Table 7. Band gap of some solids
Material	$E_g$ (eV)
SbI3(S8)3	2.52
GaAs0.25Sb0.75	0.68
La4Sb3	0
CdSb	0.45